Reported measurements

As measured, La0.667Ca0.333MnO3 (Pnma, powder, orthorhombic perovskite, in 500 Oe) is found to have a Curie temperature of 271 K.
As measured, GdCo11FeB6 (R-3m) is found to have a Curie temperature of 148 K.
MgFe2O4 (spinel, cation distribution Mg0.1Fe0.9[Mg0.9Fe1.1]O4) was studied experimentally, and its Curie temperature equals 713 K.
As measured, SrAl1.06Fe10.94O19 (polycrystal, M-type) is found to have a Curie temperature of 690 K.
As measured, GdCo2 (Laves phase) is found to have a Curie temperature of 400 K.
LaKMnMoO6 (P222, polycrystal, orthorhombic double perovskite, at 500 Oe) was studied experimentally, and its Curie temperature equals 180 K.
MnSi0.992Ga0.008 (paramagnetic to helimagnetic transition) was studied experimentally, and its Curie temperature equals 33.5 K.
NdS1.45 (1e+20 carriers per cm³) was studied experimentally, and its Curie temperature equals 17.7 K.
Co2MnSi (Fm-3m, full Heusler L21, approximate) was studied experimentally, and its Curie temperature equals 980 K.
Fe3N (ϵ) was studied experimentally, and its Curie temperature equals 567 K.
As measured, GdCo4B is found to have a Curie temperature of 496 K.
Sm3Fe5O12 (Ia-3d, garnet, ferrimagnetic Neel point) was studied experimentally, and its Curie temperature equals 578 K.
As measured, FeCr2O4 (chromite, normal spinel) is found to have a Curie temperature of 90 K.
LaFe10.96Co0.97Si1.07 (peak of adiabatic temperature change, 0-1 T) was studied experimentally, and its Curie temperature equals 289.6 K.
As measured, Ca2FeReO6 (P21/c, double perovskite) is found to have a Curie temperature of 525 K.
YFe11.5Mo0.5 (tetragonal) was studied experimentally, and its Curie temperature equals 491 K.